compound, source, activation energy of ionic conduction [eV]
HFe(SO4)2(H2O)4 (for H), experimental, 0.2
"CsF (polycrystal, from fit of sigma, 823 to 933 K)", experimental, 1.55
"La0.9Sr0.1Ga0.7In0.1Mg0.2O2.85 (ceramic, cubic perovskite, from total electrical conductivity, for O)", experimental, 1.09
"LiCl (polycrystal, low-temperature region, 303 to 623 K)", experimental, 0.59
H3Sb3P2O14(H2O)10 (for H), experimental, 0.33
"Cu2Se (Fm-3m, high-temperature cubic antifluorite, for Cu)", experimental, 0.14
"NaAl11O17 (β-alumina, 2D conduction, for Na)", experimental, 0.16
"Na2GeS3 (amorphous, glass, dc conductivity, for Na)", experimental, 0.51
"Li0.5Na0.5Al11O17 (β-alumina, mixed Li and Na mobile ions, annealed, nominal 50% Li exchange, ideal formula)", experimental, 0.27
Li7P2S8I (for Li), experimental, 0.27
"TlBiF4 (ß, for F)", experimental, 0.3
NaCl (low-temperature term of two-term fit), experimental, 0.88758
"Li3N (doped with 1% H, for Li)", experimental, 0.2
"Li6PS5I (F-43m, polycrystal, argyrodite, annealed after ball milling, for Li)", experimental, 0.25
KH2AsO4 (for H), experimental, 0.66
"Gd0.1Ce0.9O1.95 (Fm-3m, ceramic, fluorite, high-temperature range, for O)", experimental, 0.71
"Li2SO4 (high-conductivity form, 575-860 C, for Li)", experimental, 0.4
"(H3O)UO2PO4(H2O)3 (ceramic, I, for H)", experimental, 0.35
"KBr (intrinsic, 773 to 998 K)", experimental, 1.97
"Ca0.15Zr0.85O1.85 (Fm-3m, cubic fluorite, approximate, typical value for lime-stabilized zirconia, for O)", experimental, 1.3
"LiNaSO4 (bcc, high-temperature phase, from sigma*T, Li and Na both mobile)", experimental, 0.41
"AgCl (from fit of sigma, not sigma T, 373 to 728 K)", experimental, 0.9
"NaClO3 (extrinsic, for Na)", experimental, 0.18
"TlCl (from sigma = sigma0 exp(-W/kT), 643 to 693 K)", experimental, 0.82
"Ba7Nb3.8Mo1.2O20.1 (ceramic, bulk conductivity, dry air, for O, 782 to 866 K)", experimental, 0.25
"Cu1.75Li0.25S (superionic, total ionic conduction, mixed Cu and Li cations, 628 K)", experimental, 0.33
Li2CO3 (for Li), experimental, 0.77
"Zr0.88Ca0.12O1.88 (cubic fluorite, extrinsic, below 1350 C, for O)", experimental, 1.1
"PbCl2 (polycrystal, 448 to 623 K)", experimental, 0.4
"Na2SiS3 (amorphous, glass, for Na)", experimental, 0.43
"SiO2 (amorphous, film, from drift mobility of impurity ions in thermal oxide, for Cu)", experimental, 0.93
"AgBr (interstitial contribution, for Ag, 293 to 453 K)", experimental, 0.68